Laboratory data

## Cu4SnS4 (Hall, 300 K)
Lab-measured results
hole mobility: 3 cm²/(V s)

## SiC (P63mc, 4H, 298 K)
Lab-measured results
hole mobility: 115 cm²/(V s)

## GaAs (sheet mobility of Mg-implanted p-type layer, 2e14 cm-2 at 80 keV, annealed 800 C, Hall)
Lab-measured results
hole mobility: 90 cm²/(V s)

## ZnSe (3e+15 carriers per cm³, p-type, grown at non-optimum Zn vapour pressure)
Lab-measured results
hole mobility: 20 cm²/(V s)

## ZnTe (F-43m, zincblende, high-purity, 300 K)
Lab-measured results
hole mobility: 100 cm²/(V s)

## GaAs (F-43m, 1e+17 carriers per cm³, zincblende, 300 K)
Lab-measured results
hole mobility: 320 cm²/(V s)

## HgTe (298 K)
Lab-measured results
hole mobility: 100 cm²/(V s)

## Bi0.875Ba0.125CuSeO (polycrystal, textured, three hot-forging steps, approximate)
Lab-measured results
hole mobility: 4.2 cm²/(V s)